By experiment, one obtains for Fe (α, extrapolated to zero Zn, paramagnetic region, for Zn, 1072 to 1169 K) an activation energy of diffusion of 263 kJ/mol.
Measurements on Al (for Ga, 680 to 926 K) yield an activation energy of diffusion of 123 kJ/mol.
By experiment, one obtains for Co (polycrystal, Curie temperature to 1519 K, for Mn) an activation energy of diffusion of 218 kJ/mol.
Measurements on Fe (γ, for Sn, 1197 to 1653 K) yield an activation energy of diffusion of 262 kJ/mol.
By experiment, one obtains for Zr (α, chemical diffusion, for N, 923 to 1123 K) an activation energy of diffusion of 227 kJ/mol.
Measurements on Fe (α, for Cu, 1068 to 1175 K) yield an activation energy of diffusion of 244 kJ/mol.
Measurements on Zr (α, for Ag, in the basal plane, 1063 to 1118 K) yield an activation energy of diffusion of 212 kJ/mol.
Measurements on Zn (for Zn) yield an activation energy of diffusion of 92 kJ/mol.
By experiment, one obtains for Al (for Cu) an activation energy of diffusion of 124 kJ/mol.
By experiment, one obtains for NaCl (best fit to diffusion data, for Cl) an activation energy of diffusion of 217 kJ/mol.
By experiment, one obtains for UO2 (low-dose ion implantation, for Cs) an activation energy of diffusion of 418 kJ/mol.
By experiment, one obtains for Ag (fcc, for Cu) an activation energy of diffusion of 193 kJ/mol.
By experiment, one obtains for CdS (same parallel and perpendicular to c, for Cu, 723 to 1023 K) an activation energy of diffusion of 74 kJ/mol.
By experiment, one obtains for Co0.1Ni0.9 (chemical interdiffusion, for Ni, 1153 to 1573 K) an activation energy of diffusion of 285 kJ/mol.
By experiment, one obtains for Na (for Sn, 316 to 363 K) an activation energy of diffusion of 44 kJ/mol.
By experiment, one obtains for Ti (P63/mmc, α, hexagonal close-packed, ultra-pure, for Al, in the basal plane, 935 to 1140 K) an activation energy of diffusion of 329 kJ/mol.
Measurements on Pb (Fm-3m, fcc, bulk self-diffusion, for Pb) yield an activation energy of diffusion of 109 kJ/mol.
By experiment, one obtains for ZrSiO4 (I41/amd, zircon, diffusion of water, for H2O) an activation energy of diffusion of 210 kJ/mol.
By experiment, one obtains for SiC (4He, for He) an activation energy of diffusion of 88 kJ/mol.
Measurements on Tl (alpha, for Au, in the basal plane, 380 to 490 K) yield an activation energy of diffusion of 22 kJ/mol.
By experiment, one obtains for Co79Fe21 (polycrystal, for Co, 1373 to 1573 K) an activation energy of diffusion of 272 kJ/mol.
By experiment, one obtains for Ni (polycrystal, for Ni, 1223 to 1473 K) an activation energy of diffusion of 290 kJ/mol.
By experiment, one obtains for Fe0.2471Ni0.7529 (polycrystal, for Cr, 1298 to 1548 K) an activation energy of diffusion of 287 kJ/mol.
Measurements on KCl (for K, 873 to 1003 K) yield an activation energy of diffusion of 207 kJ/mol.
Measurements on Ce (γ, for Au, 823 to 973 K) yield an activation energy of diffusion of 62 kJ/mol.
By experiment, one obtains for Cd (for Cd, along c, 398 to 488 K) an activation energy of diffusion of 76 kJ/mol.
By experiment, one obtains for NiCr2O4 (for Ni) an activation energy of diffusion of 272 kJ/mol.
By experiment, one obtains for Nb (for Co, 1673 to 2063 K) an activation energy of diffusion of 295 kJ/mol.
By experiment, one obtains for Zr (α, mean including Zircaloy 2 and 4 samples, for H, 548 to 973 K) an activation energy of diffusion of 45 kJ/mol.
Measurements on Ti (β, high-temperature term of two-exponential fit, for Co, 1200 to 1900 K) yield an activation energy of diffusion of 257 kJ/mol.
By experiment, one obtains for RbBr (for Kr, 460 to 600 K) an activation energy of diffusion of 163 kJ/mol.
Measurements on Fe3O4 (for Fe, 1123 to 1348 K) yield an activation energy of diffusion of 351 kJ/mol.